[experimental] AgGaSnSe4 (tetragonal): unit cell = a = 5.869 Å
[experimental] Mg3Si2O5(OH)4 (P63cm, ortho-antigorite (6-layer), orthohexagonal cell): unit cell = b = 9.22 Å
[experimental] FeTiO3 (R-3, ilmenite): unit cell = a = 5.087 Å, c = 14.042 Å
[experimental] Ba(Eu0.5Ta0.5)O3 (perovskite): unit cell = a = 8.506 Å
[experimental] LaC2 (β, cubic, high-temperature phase, above 1750 C): unit cell = a = 6 Å
[experimental] C10ReF6 (stage I graphite intercalation compound, c-axis repeat distance): unit cell = c = 8.35 Å
[experimental] Sr2(VO)(VO4)2 (monoclinic, I2/a setting): unit cell = a = 6.929 Å, b = 16.246 Å, c = 7.26 Å
[experimental] HgCl2 (PbCl2 type): unit cell = a = 12.768 Å, b = 5.976 Å, c = 4.335 Å
[experimental] BiLa (Fm-3m, NaCl type): unit cell = a = 6.579 Å
[experimental] AgIO4 (I41/a, H0_4 type): unit cell = a = 5.38 Å, c = 12.03 Å
[experimental] Al2Cu (I4/mcm, θ, C16): unit cell = a = 6.066 Å, c = 4.874 Å
[experimental] LaCl3 (hexagonal): unit cell = a = 7.483 Å, c = 4.375 Å
[experimental] TiTe2 (P-3m1, CdI2 type (C6)): unit cell = a = 3.77 Å, c = 6.51 Å
[experimental] LiCu2BP2O8(OH)2 (monoclinic): unit cell = a = 15.097 Å, b = 4.762 Å, c = 9.659 Å
[experimental] Pd2V (face-centred tetragonal): unit cell = a = 3.88 Å, c = 3.72 Å
[experimental] Li2Ga2GeS6 (orthorhombic): unit cell = b = 22.59 Å
[experimental] Na2MnPO4F (monoclinic): unit cell = a = 13.69 Å, b = 5.303 Å, c = 13.708 Å
[experimental] Ho3Al2 (P42/mnm, Zr3Al2 type): unit cell = a = 8.182 Å, c = 7.525 Å
[experimental] LaNi4.5Fe0.5 (before hydrogenation): unit cell = a = 5.037 Å, c = 4.001 Å
[experimental] Pu6Fe (I4/mcm, U6Mn type): unit cell = c = 5.359 Å
[experimental] CaMgAsO4OH (adelite): unit cell = a = 7.47 Å, b = 8.94 Å, c = 5.88 Å
[experimental] Be20Mo (Fd-3m): unit cell = a = 11.64 Å
[experimental] Ga2InPSe3 (polycrystal, cubic): unit cell = a = 5.53 Å
[experimental] Nb0.321Ni0.2Al0.479 (P63/mmc, polycrystal, MgZn2-type Laves, rapidly solidified flake): unit cell = a = 4.989 Å, c = 8.117 Å
[experimental] Cs7In3NbAs5 (triclinic): unit cell = a = 8.81 Å, b = 9.664 Å, c = 14.748 Å
[experimental] GeI2 (hexagonal): unit cell = c = 6.803 Å
[experimental] Rb2PdCl4 (P4/mmm, tetragonal): unit cell = a = 7.228 Å, c = 4.34 Å
[experimental] PrCrO3 (GdFeO3 type): unit cell = b = 5.48 Å
[experimental] TiO2 (tetragonal): unit cell = a = 4.584 Å, c = 2.953 Å
[experimental] CoFe (Pm-3m, CsCl type): unit cell = a = 2.857 Å
[experimental] ZnWO4 (monoclinic): unit cell = a = 4.689 Å, b = 5.742 Å, c = 4.96 Å
[experimental] HgS (hexagonal): unit cell = a = 4.15 Å, c = 9.5 Å